Reported measurements

In the laboratory, SmSO4 (orthorhombic) shows a unit cell of a = 8.45 Å, b = 5.38 Å, c = 6.91 Å.
According to lab measurements, CeO2 (Fm-3m, powder, fluorite, after six TPR/OSC redox cycles) has a unit cell of a = 5.411 Å.
In the laboratory, FeWO4 (monoclinic) shows a unit cell of a = 4.709 Å, b = 5.701 Å, c = 4.94 Å.
According to lab measurements, Al6(SeO3)3(SiO3(OH))(OH)9(H2O)10 (petermegawite) has a unit cell of a = 16.239 Å, b = 10.964 Å, c = 15.337 Å.
In the laboratory, Ni(OH)2 (powder, β, battery-grade sample 3) shows a unit cell of c = 4.607 Å.
In the laboratory, YCo5 (P6/mmm, CaCu5 type) shows a unit cell of a = 4.935 Å, c = 3.964 Å.
In the laboratory, Pu (δ′, body-centred tetragonal, 723 K) shows a unit cell of a = 3.326 Å, c = 4.463 Å.
In the laboratory, K6Si2Te6 (monoclinic) shows a unit cell of a = 9.652 Å, b = 13.621 Å, c = 8.902 Å.
In the laboratory, SrZn2Fe16O27 (P63/mmc, powder, W-type hexaferrite) shows a unit cell of a = 5.906 Å, c = 32.82 Å.
According to lab measurements, NbC (293 K) has a unit cell of a = 4.469 Å.
According to lab measurements, NbS (P-6m2, powder, WC type, S-poor, in equilibrium with Nb) has a unit cell of a = 3.32 Å, c = 3.23 Å.
According to lab measurements, Ce0.87Sm0.13O1.935 (Fm-3m, powder, fluorite) has a unit cell of a = 5.42 Å.